Values from experiment

Ni5P4 (Ni5P4 type) | experimental | unit cell c = 11.027 Å